Experimental results

## SiC (ceramic, density 3.1 g/cm3)
Experimental results
Young's modulus: 410 GPa

## Si (Fd-3m, diamond, derived from measured elastic compliances, along [100], 298 K)
Experimental results
Young's modulus: 130 GPa

## Fe (α, 293 K)
Experimental results
Young's modulus: 210 GPa

## ZnS (F-43m, zincblende)
Experimental results
Young's modulus: 75 GPa

## C (P63/mmc, graphite, along c, 298 K)
Experimental results
Young's modulus: 36.5 GPa

## Fe (Im-3m, polycrystal, α)
Experimental results
Young's modulus: 209.86 GPa

## Fe2B (tetragonal)
Experimental results
Young's modulus: 300 GPa

## Si ((100) face, indentation modulus on (100) surface)
Experimental results
Young's modulus: 164 GPa

## Al2O3 (ceramic, approximate, alumina matrix)
Experimental results
Young's modulus: 380 GPa

## SiO2 (amorphous, fused silica, fibre)
Experimental results
Young's modulus: 69.6 GPa

## Si3N4 (ceramic, sintered (SSN))
Experimental results
Young's modulus: 300 GPa

## Cu (along [100])
Experimental results
Young's modulus: 69 GPa

## TiC
Experimental results
Young's modulus: 400 GPa

## Sm0.20Y0.80S (Fm-3m, NaCl type, along [100])
Experimental results
Young's modulus: 218.15 GPa

## MgO (polycrystal, fully dense)
Experimental results
Young's modulus: 305 GPa

## Ti (commercially pure grade, 300 K)
Experimental results
Young's modulus: 108 GPa

## ZnS (polycrystal, Irtran 2, hot-pressed, 298 K)
Experimental results
Young's modulus: 96.5 GPa

## B4C (trigonal)
Experimental results
Young's modulus: 455 GPa

## Al2O3 (approximate)
Experimental results
Young's modulus: 410 GPa

## SiO2 (amorphous, optical fibre glass)
Experimental results
Young's modulus: 72.1 GPa

## Mg (>99% purity)
Experimental results
Young's modulus: 45 GPa

## ZrC (cubic)
Experimental results
Young's modulus: 355 GPa

## Pb (polycrystal, as cast, 298 K)
Experimental results
Young's modulus: 14.22 GPa

## Ta (433.3 K)
Experimental results
Young's modulus: 202.22 GPa

## Fe (polycrystal, Armco iron, commercial purity)
Experimental results
Young's modulus: 208 GPa

## Th (polycrystal, 298 K)
Experimental results
Young's modulus: 78.16 GPa

## Mo (fibre, tensile)
Experimental results
Young's modulus: 320 GPa

## Mg2SiO4 (forsterite)
Experimental results
Young's modulus: 201.39 GPa

## Al23O27N5 (ceramic, γ-AlON, spinel)
Experimental results
Young's modulus: 317 GPa

## SrTiO3
Experimental results
Young's modulus: 283 GPa

## Al2O3 (ceramic, 99.8% Al2O3, bulk density 3.96 g/cm3)
Experimental results
Young's modulus: 380 GPa

## B4C (whisker, along its axis)
Experimental results
Young's modulus: 448 GPa